For Ca₃Al₂Ge₃O₁₂, the band gap is 6.0 eV.

The band gap of GeNb₂ is 0 eV, as it is metallic.